Table 4. Band gap of some solids
Material	$E_g$ (eV)
Pd2Si	0
Ag2BaSiSe4	1.83
Ni3Si	0
Ru2Si3 (orthorhombic)	1.08
Ag2BaSiS4	2.2
Si	1.12